Reported measurements

compound, source, melting point [K]
"Ti (β, bcc)", measured, 1940
LiF, measured, 1133
CdTe, measured, 1366
Y2O3, measured, 2650